Experimental results

By experiment, one obtains for MgO (for Ni, 2173 to 2773 K) an activation energy of diffusion of 318.52 kJ/mol.

By experiment, one obtains for Zr (Im-3m, polycrystal, β, for V, 1473 to 1673 K) an activation energy of diffusion of 239.5 kJ/mol.

Measurements on TiAl (P4/mmm, L1_0, fit below 1470 K, for Ni) yield an activation energy of diffusion of 340 kJ/mol.

Measurements on Zn (hcp, self-diffusion, for Zn, along c) yield an activation energy of diffusion of 91 kJ/mol.

By experiment, one obtains for Cr0.1Ti0.9 (polycrystal, for Cr, 1198 to 1453 K) an activation energy of diffusion of 168.3 kJ/mol.

Measurements on Fe0.884Si0.116 (for Fe, 1013 to 1373 K) yield an activation energy of diffusion of 212 kJ/mol.

By experiment, one obtains for Fe3O4 (magnetite, for O) an activation energy of diffusion of 202.5 kJ/mol.

Measurements on Ti (α, chemical diffusion, for N, 1623 to 1973 K) yield an activation energy of diffusion of 238.8 kJ/mol.